As measured, Cu(OH)Cl (Pna21, β, orthorhombic, approximate mean of the two short Cu-Cl bonds, for Cu-Cl) is found to have a bond length of 2.3 Å.
As measured, PbPdF4 (I4/mcm, KBrF4 type, for Pb-F) is found to have a bond length of 2.6 Å.
Ta6Cl14(H2O)7 (centrifugal (terminal) Cl, for Ta-Cl) was studied experimentally, and its bond length equals 2.4 Å.
As measured, SbPO4 (P21/m, shortest of the P-O bonds, for P-O) is found to have a bond length of 1.5 Å.
As measured, Ge (Fd-3m, diamond, for Ge-Ge) is found to have a bond length of 2.4 Å.
FeSb2O4 (P42/mbc, schafarzikite, shorter of two Sb-O distances, for Sb-O) was studied experimentally, and its bond length equals 1.9 Å.
As measured, MnO2 (Pnma, ramsdellite, shortest of six unequal bonds, for Mn-O) is found to have a bond length of 1.8 Å.
KMgF3 (Pm-3m, cubic perovskite, for K-F) was studied experimentally, and its bond length equals 2.8 Å.
As measured, CaSnSiO5 (C2/c, malayaite, mean of 7 bonds, for Ca-O) is found to have a bond length of 2.5 Å.
As measured, MgFe(SO4)2(OH)(H2O)7 (botryogen, mean over Fe(2)O6 octahedron, for Fe-O) is found to have a bond length of 2 Å.
InAlCuO4 (R-3m, YbFe2O4 type, for In-O) was studied experimentally, and its bond length equals 2.2 Å.
LiI (crystal at melting point, for Li-I) was studied experimentally, and its bond length equals 3.1 Å.
K0.88Mg2.56Si4O10F2 (1M mica, mean tetrahedral bond length, for Si-O) was studied experimentally, and its bond length equals 1.6 Å.
As measured, KNO3 (II, N-O(1), uncorrected for thermal motion, for N-O, 373 K) is found to have a bond length of 1.2 Å.
NiSi (Pnma, MnP type, for Si-Si) was studied experimentally, and its bond length equals 2.6 Å.
NbO2 (I41/a, low-temperature tetragonal, short distance in Nb-Nb pairs, for Nb-Nb) was studied experimentally, and its bond length equals 2.7 Å.